Table 4. Forbidden gap of some solids
Material	$E_g$ (eV)
Ca2InN	0
CeInPt4	0